Measured properties

- Mg (hcp, to bcc, approximate): transition pressure (experimental) 50 GPa
- SrSiO3 (walstromite, disproportionation to Sr2SiO4 + SrSi2O5, approximate): transition pressure (experimental) 9 GPa
- KCN (I, to II, 423 K): transition pressure (experimental) 0.39 GPa
- CaCO3 (CaCO3-I, to CaCO3-II, 298 K): transition pressure (experimental) 1.7 GPa
- ZnTe (cinnabar, to Cmcm distorted-NaCl structure (ZnTe-III)): transition pressure (experimental) 13 GPa
- CaCO3 (CaCO3-IIIb, to CaCO3-III, 298 K): transition pressure (experimental) 3.4 GPa
- Zn(IO3)2 (approximate, second subtle transition on compression, 298 K): transition pressure (experimental) 8 GPa